Experimental results

When Al6Si2O13 (at 589 nm, mullite, single value listed) is measured, the refractive index is 1.65. Researchers measured HgCl2 (at 589 nm, orthorhombic, anisotropic crystal) and found that its refractive index is 1.859. When KH2PO4 (at 750 nm, tetragonal, along c) is measured, the refractive index is 1.4641. When MgO (at 4000 nm, Irtran 5, 298 K) is measured, the refractive index is 1.67.